Measured properties

By experiment, one obtains for Ba0.75Ca0.25Fe12O19 (powder, magnetoplumbite, 2b site, for Fe, 298 K) a quadrupole splitting of 2.2 mm/s.